[measured] Ag (1100 K): resistivity = 7.031 μΩ cm
[measured] WSi2 (I4/mmm, MoSi2-type, C11b): resistivity = 12 μΩ cm
[measured] Pt (293 K): resistivity = 10.57 μΩ cm
[measured] Zn (printed as conductivity, 273 K): resistivity = 5.56 μΩ cm
[measured] Pd0.4Ag0.6: resistivity = 20 μΩ cm
[measured] Cu (99.9-99.95% purity): resistivity = 1.7 μΩ cm
[measured] Cu (dc conductivity): resistivity = 1.79 μΩ cm
[measured] U (α, along a, 273 K): resistivity = 39 μΩ cm
[measured] Cu0.540Ni0.460 (thermocouple alloy, 56% Cu 44% Ni by weight, 293 K): resistivity = 47 μΩ cm
[measured] TaN: resistivity = 200 μΩ cm
[measured] Tl (conductivity, 273 K): resistivity = 14.1 μΩ cm
[measured] Cu0.89Al0.11 (293 K): resistivity = 11 μΩ cm
[measured] Cd (300 K): resistivity = 6.85 μΩ cm
[measured] Na (173 K): resistivity = 2.38 μΩ cm
[measured] Cu (printed as conductivity, 293 K): resistivity = 1.72 μΩ cm
[measured] Sb (film, conductivity, thin film): resistivity = 100 μΩ cm